Reported measurements

formula, source, density [g/cm³]
"CuInTe2 (I-42d, chalcopyrite, 298 K)", measured, 6
Th(Pt(CN)4)2(H2O)16 (orthorhombic), measured, 2.5
"UAl2 (Fd-3m, MgCu2 type, directly measured, not X-ray density)", measured, 8.2
Pr2(SO4)3(H2O)8, measured, 2.8
"La0.7Sr0.3MnO3 (R-3c, powder, rhombohedral perovskite)", measured, 6.4
"Rb (rounded value, 298 K)", measured, 1.5
"SrSe (Fm-3m, NaCl type, calculated (X-ray) density)", measured, 4.5
"GeP (I4mm, tetragonal high-pressure phase (distorted NaCl), quenched, X-ray density)", measured, 4.9
"Bi0.95Yb0.05FeO3 (ceramic, X-ray density, nominal composition, minor impurity phases present)", measured, 8.3
CuI (373 K), measured, 5.6
Ag4SeS (aguilarite), measured, 7.6
Cs4Th(NCS)8 (298 K), measured, 2.8
BaTiO3, measured, 6
"Na6ZnTi4Si8O28(H2O)4 (Pccn, kukisvumite, measured directly)", measured, 2.9
"Pr4Si3S12 (rhombohedral, calculated from X-ray cell)", measured, 4.2
"ZrSiS (tetragonal, directly measured density)", measured, 4.9
NH4H2PO4 (tetragonal), measured, 1.8
"Lu3Al5O12 (Ia-3d, garnet)", measured, 6.7
"KH2PO4 (tetragonal, listed as specific gravity)", measured, 2.3
"(ZrO2)0.88(Y2O3)0.12 (Fm-3m, fluorite, X-ray density, 298 K)", measured, 5.9
PtCl4(H2O)8, measured, 2.4
"CuCl2(H2O)2 (eriochalcite, given as specific gravity)", measured, 2.5
"P6N6Cl12 (triclinic, 293 K)", measured, 2
"Al2SiO5 (andalusite, specific gravity of mineral)", measured, 3.1